Laboratory data

H2Te was studied experimentally, and its melting point equals -50 °C.
As measured, Na2S2O3(H2O)5 (semi-congruent (incongruent, to lower hydrate)) is found to have a melting point of 48 °C.
K2FeCl4 was studied experimentally, and its melting point equals 367 °C.
TaB2 (hexagonal) was studied experimentally, and its melting point equals 3200 °C.
PbSO4 was studied experimentally, and its melting point equals 1090 °C.
KPb2Br5 was studied experimentally, and its melting point equals 380 °C.
Cs2SO4 was studied experimentally, and its melting point equals 1005 °C.
As measured, Mg2Yb (P63/mmc, MgZn2 type, congruent) is found to have a melting point of 718 °C.